Laboratory data

compound	thermal conductivity (experimental) [W/(cm K)]
Al2O3 (listed as alumina, separately from sapphire, 76 K)	1.5
Al (99.996+% pure, recommended value, 100 K)	3
ZnSO4(H2O)7 (0.25 wt% FeSO4·7H2O impurity, first cooling run, 2.8 K)	0.58
Mo (purity at least 99.9%, 70 K)	2.3
MnSi1.73 (polycrystal, 973 K)	0.042
Bi (in the basal plane, 373.2 K)	0.0844
Zr0.838Y0.162O1.919 (ceramic, second similar specimen, corrected to zero porosity, 1366.5 K)	0.0163
Y3Al5O12 (Ia-3d, garnet, 200 K)	0.21